Reported measurements

[measured] HgWO4: monoclinic angle β = 113.2 °